Researchers measured BaCo2Fe15.2Ga0.8O27 (P63/mmc, W-type hexagonal ferrite) and found that its Curie temperature is 452 °C.
Researchers measured Co0.2Zn0.8Fe2O4 and found that its Curie temperature is 25 °C.
Researchers measured Fe2O3 (powder, γ, acicular particles) and found that its Curie temperature is 675 °C.
Researchers measured Fe0.65Ni0.35 (nominal Fe-36% Ni, taken as weight percent) and found that its Curie temperature is 260 °C.
When Mn0.455Zn0.495Fe2.05O4 (Fd-3m, ceramic, spinel, commercial ferrite) is measured, the Curie temperature is 110 °C.
When MnP is measured, the Curie temperature is 25 °C.
When Y3Fe5O12 (film, garnet) is measured, the Curie temperature is 293 °C.
When NiFe2O4 (approximate value) is measured, the Curie temperature is 600 °C.
When Fe0.945V0.055 (α, 5 wt% V) is measured, the Curie temperature is 815 °C.
Researchers measured BaFe11.5Cu0.25Ge0.25O19 (P63/mmc, ceramic, M-type hexagonal ferrite) and found that its Curie temperature is 421 °C.
Researchers measured Mg1.1Fe1.8Sn0.1O4 (Fd-3m, spinel, slowly cooled) and found that its Curie temperature is 282 °C.
Researchers measured Ho and found that its Curie temperature is -254 °C.
Researchers measured PtCo and found that its Curie temperature is 500 °C.
Researchers measured Ni0.8Zn0.2Fe2O4 (ceramic, commercial ferrite, may contain minor other components) and found that its Curie temperature is 460 °C.
When Fe2C (hexagonal) is measured, the Curie temperature is 380 °C.
Researchers measured NiFe2O4 and found that its Curie temperature is 575 °C.
Researchers measured MnP (Pnma, B31) and found that its Curie temperature is 22 °C.
When Ba3Co2Fe24O41 is measured, the Curie temperature is 403 °C.
When CrO2 is measured, the Curie temperature is 121 °C.
Researchers measured FeOOH (δ, ferroxyhite, hexagonal) and found that its Curie temperature is 187 °C.
When Nd2Fe17N2.3 is measured, the Curie temperature is 459 °C.
When Co (99% purity, annealed) is measured, the Curie temperature is 1120 °C.
Researchers measured Y2.66Gd0.34Fe4.19Al0.67Mn0.09O12 (Ia-3d, ceramic, garnet, sintered 3 h) and found that its Curie temperature is 186 °C.
When Ni0.8095Fe0.1595Mo0.0310 is measured, the Curie temperature is 400 °C.